## AgCl (at 94000 nm, residual-ray band)
Measured results
reflectance: 49.3 %

## Pb2Bi2S5 (Pnma, at 640 nm, cosalite, R1, lower polarised reflectance)
Measured results
reflectance: 40 %

## Ag (film, at 5000 nm, evaporated)
Measured results
reflectance: 98.9 %

## Cu10Bi12S23 (C2/m, at 580 nm, cuprobismutite, R1, lower of bireflectance pair, natural mineral)
Measured results
reflectance: 37.3 %

## Pb5Sb4S11 (at 472 nm, boulangerite, monoclinic, polarised parallel to c (Rp), along c)
Measured results
reflectance: 36 %

## FeTiO3 (R-3, ilmenite, same for all visible colours)
Measured results
reflectance: 18 %

## Au (at 193 nm, mainly polished surfaces, 298 K)
Measured results
reflectance: 22 %

## Ag3SbS3 (at 546 nm, pyrargyrite, along c)
Measured results
reflectance: 28.5 %

## Mn (at 578 nm)
Measured results
reflectance: 53 %

## Sb (R-3m, at 640 nm, antimony, rhombohedral, R2, higher of two polarisations)
Measured results
reflectance: 70.2 %

## FeSbS (at 625 nm, gudmundite, mean over grains, unpolarised light, in air)
Measured results
reflectance: 50.4 %

## PdBi (at 580 nm, sobolevskite, R1, lower reflectance of anisotropic grain)
Measured results
reflectance: 55.5 %

## Cu2Sb (P4/nmm, at 400 nm, cuprostibite, R2 of anisotropic polished section, natural mineral)
Measured results
reflectance: 60.8 %

## Ag2S (P21/c, at 640 nm, acanthite)
Measured results
reflectance: 28.2 %

## Nb (at 10000 nm)
Measured results
reflectance: 96 %

## Fe3S4 (Fd-3m, at 400 nm, greigite)
Measured results
reflectance: 30.5 %